As measured, MgO (theoretical density) is found to have a density of 3.6 g/cm³.
Cu11GeAsFe4S16 (P-42m, renierite) was studied experimentally, and its density equals 4.4 g/cm³.
As measured, Li2S (given as specific gravity) is found to have a density of 1.66 g/cm³.
As measured, Mg2SiO4 (ringwoodite) is found to have a density of 3.56 g/cm³.